formula	Schottky barrier for holes (measured) [eV]
GaP (interface Fermi level relative to valence-band maximum, with Au)	0.94